Nb0.21Re0.16Zr0.2Hf0.23Ti0.2 was studied experimentally, and its electron–phonon coupling constant equals 0.69. W (Im-3m, bcc) was studied experimentally, and its electron–phonon coupling constant equals 0.25. As measured, Ga (from Tc and Debye temperature, mu* = 0.1, McMillan) is found to have an electron–phonon coupling constant of 0.4. Ti (McMillan) was studied experimentally, and its electron–phonon coupling constant equals 0.38.